## Pb2SiO4 (amorphous)
Lab-measured results
formation enthalpy: -1294 kJ/mol

## UO2SO4 (β, 298.15 K)
Lab-measured results
formation enthalpy: -1845.1 kJ/mol

## Pb(NO3)2(NH3)3
Lab-measured results
formation enthalpy: -745.17 kJ/mol

## NpCl3 (hexagonal, 298 K)
Lab-measured results
formation enthalpy: -904 kJ/mol